(NbSe4)10I3 (full Peierls gap, below 283 K transition, resistivity vs temperature) | measured | band gap 0.34 eV
SnO2 (P42/mnm, rutile) | measured | band gap 3.8 eV
CuGaSe2 (bulk) | measured | band gap 1.68 eV
As2S3 (orpiment, approximate) | measured | band gap 2.6 eV
In2O3 (cubic, direct) | measured | band gap 2.8 eV
Cs2BiAgBr6 (double perovskite) | measured | band gap 1.95 eV
K3Ta3B2O12 (powder) | measured | band gap 4.0 eV
SnSe (grown by chemical vapour transport) | measured | band gap 0.92 eV